Y2Fe14BH3.6 (P42/mnm, 16k2 site, for Fe, 10 K) was studied experimentally, and its ordered moment equals 2.21 μB.

Cr5S6 (P-31c, Cr I site, for Cr, 4.2 K) was studied experimentally, and its ordered moment equals 2.98 μB.

As measured, Mn3Ge (D0_22, composition Mn3.4Ge, site II, alternative solution, for Mn, 298 K) is found to have an ordered moment of 1.7 μB.

As measured, La2CuO4 (approximate ordered moment, for Cu) is found to have an ordered moment of 0.6 μB.

As measured, Y2Fe13.72Si0.28B (P42/mnm, 4c site, for Fe, 8 K) is found to have an ordered moment of 1.8 μB.

As measured, YMn2O5 (Mn4+ site, helical order, for Mn, 4.2 K) is found to have an ordered moment of 2.78 μB.

FePd3 (Pm-3m, powder, AuCu3 type, about 12% Pd on Fe sites, for Fe, 296 K) was studied experimentally, and its ordered moment equals 2.3 μB.

PrBa2Cu3O6.97 (saturation, for Pr) was studied experimentally, and its ordered moment equals 0.8 μB.

KNiF3 (Pm-3m, cubic, for Ni, 4.2 K) was studied experimentally, and its ordered moment equals 2.2 μB.

As measured, PrBa2Cu3O7 (low temperature, for Pr, along c) is found to have an ordered moment of 0.74 μB.

BaFe2As2 (antiferromagnetic phase, for Fe) was studied experimentally, and its ordered moment equals 0.87 μB.

As measured, ErNiC2 (Amm2, CeNiC2 type, for Er) is found to have an ordered moment of 8.7 μB.

As measured, UAsS (P4/nmm, for U) is found to have an ordered moment of 1.14 μB.

As measured, Mn2Sb0.7As0.3 (site I, for Mn) is found to have an ordered moment of 2.3 μB.

As measured, CrSb (P63/mmc, NiAs type, approximate, antiferromagnetic, for Cr) is found to have an ordered moment of 3 μB.

CrF2 (P21/c, distorted rutile, for Cr) was studied experimentally, and its ordered moment equals 3.96 μB.